Measured properties

[measured] GaSb (polycrystal, optical, 300 K): band gap = 0.72 eV
[measured] C60 (film, fullerene, mobility gap, approximate; band tails extend to 1.6 eV, surface photovoltage spectroscopy): band gap = 2.3 eV
[measured] SiC (hexagonal, 293 K): band gap = 3.0 eV
[measured] BiOCl: band gap = 3.22 eV